compound	static permittivity (experimental)
Ba0.6Sr0.4La4Ti4O15 (ceramic, at microwave frequency)	45.7
Sb2Se3 (low-frequency, along c, 298 K)	133
Mg0.95Zn0.05TiO3 (ceramic, microwave dielectric ceramic)	17.1
Ba0.14K0.4Bi0.44TiO3 (ceramic, perovskite, 298 K)	630
BaTiO3 (ceramic, piezoelectric ceramic, constant stress)	1700
BaTi0.4Ga0.3Nb0.3O3 (ceramic, at 4.7 GHz)	66
Pr2O3 (hexagonal, bulk value)	14.9
AgI (low temperature)	7
SrLa4Ti4O15 (ceramic, at 4.15 GHz)	43.8
RbI (Fm-3m, NaCl structure, 500 Hz to 20 MHz, 300 K)	4.93
LiNbO3 (unclamped, congruent, doped 1.5 mol% ZrO2, in the basal plane, 298 K)	83
NH4Cl (solid, at 700 kHz, 298 K)	6.9
Mg2Co2Nb2O9 (ceramic, ordered corundum-type, at microwave frequencies)	13.2
Ca0.7La0.15Nd0.15Ti0.7Ga0.15Al0.15O3 (at microwave frequency)	45.2
BN (tetrahedrally coordinated)	7.1
Ca2B6O11(H2O)5 (along b, 298 K)	20